Values from experiment

compound, source, density [g/cm³]
Ba(H2PO4)2 (277 K), measured, 2.9
"Mg1.9V3O8 (monoclinic, calculated crystallographic density)", measured, 3.41
Cr11Ge8, measured, 7.47
GeO2 (tetragonal), measured, 6.28